{"formula": "Cu2Cl(OH)3 (P21/m, botallackite, approximate)", "source": "experimental", "density [g/cm³]": 3.6}